compound & method & refractive index \\
\hline
GaP (at 514.5 nm) & experiment & 3.7 \\
CuBr (at 488 nm) & experiment & 2.2 \\
KMgCl3(H2O)6 (Pnna, at 589 nm, carnallite, middle principal value) & experiment & 1.5 \\
Ru (at 633 nm, along c) & experiment & 4.2 \\
KAlSi3O8 (at 643 nm, sanidine, greatest principal value) & experiment & 1.5 \\
Na2Ti2Si2O9 (at 589 nm, lorenzenite, least principal value) & experiment & 1.9 \\
RbI (at 750 nm) & experiment & 1.6 \\
CdTe (at 10000 nm, cubic, 298 K) & experiment & 2.7 \\
Na2Mg(SO4)2(H2O)4 (at 589 nm, bloedite, least principal value) & experiment & 1.5 \\
AgNO3 (293 K) & experiment & 1.7 \\
KH2PO4 (at 500 nm, along c) & experiment & 1.5 \\
KMgCl3(H2O)6 (Pban, at 589 nm, carnallite, least principal value) & experiment & 1.5 \\